Laboratory data

Measurements on Ba0.6K0.4Fe2As2 (optimally hole-doped) yield a superconducting temperature of 38 K.

By experiment, one obtains for Ba2Ca2.5Cu3.5O8 (I4/mmm, polycrystal, high-pressure synthesized, before humid air exposure, oxygen content nominal) a superconducting temperature of 126 K.

By experiment, one obtains for Cr3Ir (Pm-3n, A-15) a superconducting temperature of 0.2 K.

Measurements on Hg (α (trigonal)) yield a superconducting temperature of 4.15 K.

By experiment, one obtains for Co0.03Au0.06Rh0.23Ir0.24Pd0.16Pt0.28Te2 (onset; nominal (CoAu)0.2(RhIrPdPt)0.8Te2) a superconducting temperature of 4.5 K.

By experiment, one obtains for PrMo6S8 (Chevrel (PbMo6S8 type)) a superconducting temperature of 4 K.

By experiment, one obtains for Nb0.2Re0.8 (I-43m, α-Mn type) a superconducting temperature of 8.83 K.

By experiment, one obtains for Nb0.203Mo0.282Ru0.336Rh0.076Pd0.103 (P63/mmc, hcp) a superconducting temperature of 6.1 K.

By experiment, one obtains for Bi1.06NbSe2.95 (ZFC-FC merging at 5 Oe, EDX composition) a superconducting temperature of 2.6 K.

Measurements on YBa2Cu3O7 (film, c-axis film on (100) YSZ) yield a superconducting temperature of 90 K.

Measurements on Pb0.40Tl0.60 yield a superconducting temperature of 4.6 K.

Measurements on SmRh4B4 (P42/nmc, CeCo4B4 type, primitive tetragonal) yield a superconducting temperature of 2.51 K.

Measurements on Hg0.8V0.2Ba2CuO4 (1201, midpoint, as-synthesised) yield a superconducting temperature of 89 K.

By experiment, one obtains for HgBa2CaCu2O6 (maximum Tc, optimal doping) a superconducting temperature of 127 K.

By experiment, one obtains for Rh2Y3 (Rh2Y3 type) a superconducting temperature of 1.48 K.

By experiment, one obtains for DyMo6S8 (hR15) a superconducting temperature of 2.1 K.

By experiment, one obtains for Pb2Sr2La0.5Ca0.5Cu3O8 (Cmmm, approximate maximum value) a superconducting temperature of 70 K.

Measurements on YBa2Cu3O7 (slightly oxygen-deficient, O content 7-δ) yield a superconducting temperature of 90 K.

Measurements on VRu (Pm-3m, B2, CsCl type) yield a superconducting temperature of 5 K.

Measurements on Bi2Sr2Ca2Cu3O10 (Bi-2223) yield a superconducting temperature of 110 K.

Measurements on Nb3Ge (Pm-3n, A-15, onset of very broad transition, splat-cooled, approximate stoichiometry) yield a superconducting temperature of 17 K.

By experiment, one obtains for MoC (Fm-3m, B1, NaCl type) a superconducting temperature of 14.3 K.

Measurements on Re0.83Ti0.17 (I-43m, A12 (α-Mn type)) yield a superconducting temperature of 6.6 K.

By experiment, one obtains for Nb3Ge (Pm-3n, film, A15, onset, sputtered film, highest observed) a superconducting temperature of 23 K.